- K2TiO3 (approximate): melting point (experimental) 800 °C
- Na2Ge4O9: melting point (experimental) 1052 °C
- Nd2S3: melting point (experimental) 2210 °C
- Sr2B2O5: melting point (experimental) 1115 °C
- S (β (monoclinic), pure S8-ring solid, not the equilibrium (natural) melting point): melting point (experimental) 119.6 °C
- Fe (rounded value): melting point (experimental) 1500 °C
- CaBr2(H2O)4 (semi-congruent): melting point (experimental) 110 °C
- Rb2FeCl4: melting point (experimental) 489 °C
- Pt: melting point (experimental) 1773 °C
- SnBi2Te4 (trigonal, incongruent): melting point (experimental) 600 °C
- HfO2 (cubic): melting point (experimental) 2758 °C
- Ce2S3: melting point (experimental) 1840 °C
- FeSO4(H2O)7 (copperas): melting point (experimental) 64 °C
- BF3: melting point (experimental) -126.8 °C
- HgIn2Se4 (incongruent): melting point (experimental) 830 °C
- ZnPS3 (monoclinic, incongruent): melting point (experimental) 656 °C